Laboratory data

FeS2 (Pa-3, pyrite, approximate specific gravity of mineral) | lab-measured | density 5 g/cm³
Ti (polycrystal, >99% pure, annealed, 298 K) | lab-measured | density 4.51 g/cm³
Al2O3 (trigonal) | lab-measured | density 3.9 g/cm³
UAl2 (Fd-3m, MgCu2 type) | lab-measured | density 8.28 g/cm³
Ni3S4 (Fd-3m, 300 K) | lab-measured | density 4.7458 g/cm³
Pd77.5Si16.5Cu6 (amorphous, metallic glass, 298 K) | lab-measured | density 10.52 g/cm³
Rb2CrO4 (orthorhombic) | lab-measured | density 3.52 g/cm³
Fe(OH)2 (P-3m1, C6 type) | lab-measured | density 3.4 g/cm³
MnO2 (pyrolusite) | lab-measured | density 5.08 g/cm³
Th(HAsO4)2(H2O) (hexagonal, X-ray density) | lab-measured | density 4.96 g/cm³
InN (P63mc, wurtzite) | lab-measured | density 6.89 g/cm³
Ag7AsS6 (C2221, billingsleyite) | lab-measured | density 5.92 g/cm³
AgCl (cerargyrite, specific gravity of mineral) | lab-measured | density 5.55 g/cm³
Ca4Al6Si6O24CO3 (meionite) | lab-measured | density 2.69 g/cm³
Ar (solid) | lab-measured | density 1.77 g/cm³
Ca2(UO2)(CO3)3(H2O)11 (Pba2, liebigite) | lab-measured | density 2.41 g/cm³
W2B5 (Mo2B5 type, hexagonal D8h, nominal formula, boron-deficient W2B5-x) | lab-measured | density 13.1 g/cm³
Fe2B (tetragonal) | lab-measured | density 7.43 g/cm³
NaMg2Al(Al2Si2O10)(OH)2 (preiswerkite) | lab-measured | density 2.96 g/cm³
Mg3(BO3)2 (Pnnm, kotoite) | lab-measured | density 3.1 g/cm³
Na3Nd(BO3)2 (P21/c, monoclinic) | lab-measured | density 3.7 g/cm³
ZnCl2 (298 K) | lab-measured | density 2.904 g/cm³
KCa4Si8O20F(H2O)8 (apophyllite, 298 K) | lab-measured | density 2.364 g/cm³
Ca2(HPO4)(SO4)(H2O)4 (Cc, ardealite, from X-ray cell) | lab-measured | density 2.32 g/cm³